Experimental results

When SnTe (Fm-3m, rock salt, polarised along [001], along [110], 300 K) is measured, the transverse speed of sound is 1388 m/s.
Researchers measured Na2CoGeO4 (orthorhombic, along [101]) and found that its transverse speed of sound is 2610 m/s.
When LiNbO3 (quasi-shear mode, along Cartesian y axis) is measured, the transverse speed of sound is 4466.7 m/s.
Researchers measured W (annealed, 298 K) and found that its transverse speed of sound is 2890 m/s.
When In (polarised [001], from elastic constants and density, along [110]) is measured, the transverse speed of sound is 946 m/s.
Researchers measured TeO2 (paratellurite, polarised [001], from elastic constants and density, along [110]) and found that its transverse speed of sound is 2100 m/s.
Researchers measured InSb (along [100]) and found that its transverse speed of sound is 2284 m/s.
Researchers measured SN (slower transverse mode, along [020]) and found that its transverse speed of sound is 1200 m/s.
Researchers measured K0.8Na0.2NbO3 (poled along [001]C, polarised perpendicular to poling (c66), along [100], 298 K) and found that its transverse speed of sound is 4370 m/s.
Researchers measured TeO2 (slow shear mode, along [110]) and found that its transverse speed of sound is 616 m/s.
Researchers measured Zn3P2 (polycrystal) and found that its transverse speed of sound is 2501 m/s.
Researchers measured Ce and found that its transverse speed of sound is 1330 m/s.
Researchers measured BiCuSeO and found that its transverse speed of sound is 1900 m/s.
When Cu (polycrystal, unstressed, polarized perpendicular to later stress axis) is measured, the transverse speed of sound is 2245 m/s.
Researchers measured LiNbO3 (along c) and found that its transverse speed of sound is 3588.5 m/s.
Researchers measured Bi6Cu2Se3.8Cl0.2O6 (polycrystal) and found that its transverse speed of sound is 1611 m/s.
Researchers measured AlN (P63mc, wurtzite) and found that its transverse speed of sound is 6333 m/s.
When BiCuSeO (P4/nmm, 298 K) is measured, the transverse speed of sound is 1900 m/s.
When V (Im-3m, polycrystal, bcc) is measured, the transverse speed of sound is 2805 m/s.
Researchers measured PbTe and found that its transverse speed of sound is 1559 m/s.
Researchers measured Al (isotropic, derived from tabulated elastic moduli) and found that its transverse speed of sound is 3111 m/s.
Researchers measured Zn4Si2O7(OH)2(H2O) (hemimorphite, single observed shear mode, near b-c plane; along = direction cosines, along [-0.013,0.867,0.499], 298 K) and found that its transverse speed of sound is 2999 m/s.
Researchers measured SiO2 (quartz, Y-cut, shear mode, along Y) and found that its transverse speed of sound is 3850 m/s.
Researchers measured Na0.5K0.5NbO3 (ceramic, poled ceramic, constant D (piezoelectrically stiffened), 298 K) and found that its transverse speed of sound is 3760 m/s.
When BeO (porosity 0.006) is measured, the transverse speed of sound is 7280 m/s.
When Zn4Si2O7(OH)2(H2O) (hemimorphite, single observed shear mode, near b-c plane; along = direction cosines, along [0.007,-0.965,0.261], 298 K) is measured, the transverse speed of sound is 2425 m/s.
Researchers measured W (Im-3m, polycrystal, bcc) and found that its transverse speed of sound is 2879 m/s.
When O2 (polycrystal, α, 14 K) is measured, the transverse speed of sound is 856 m/s.
Researchers measured Ti (hexagonal, polarised along c, in the basal plane) and found that its transverse speed of sound is 3220 m/s.
Researchers measured CdS (hexagonal, class 6mm, piezoelectrically stiffened shear mode v4D) and found that its transverse speed of sound is 1800 m/s.
Researchers measured Cr (293 K) and found that its transverse speed of sound is 4005 m/s.
When Si (polarised along [001], along [110]) is measured, the transverse speed of sound is 5843 m/s.